Laboratory data

| composition | diffusion prefactor D0 [cm²/s], measured |
|---|---|
| Ge (for Ge) | 9.3 |
| Ni (polycrystal, for Ni, 1173 to 1473 K) | 2.2 |
| Pd80Si20 (amorphous, for Li) | 1e+14 |
| Bi (self-diffusion, for Bi, along c) | 0.0012 |
| Fe (Im-3m, polycrystal, α, for W, 1028 to 1148 K) | 0.29 |
| Cu0.69Zn0.31 (α, for Zn, 850 to 1178 K) | 0.73 |
| Ge (effective, vacancy-controlled, low dislocation density, for Cu) | 5.5 |
| Mo (for S, 2493 to 2743 K) | 220 |